Values from experiment

When SrMoO4 (tetragonal, 298 K) is measured, the elastic constant C12 is 62 GPa.
When InAs (300 K) is measured, the elastic constant C12 is 45 GPa.